| Crystal | $E_g$ (eV) |
|---|---|
| SrNi2P2 | 0 |
| SrSn(PO4)2 | 3.76 |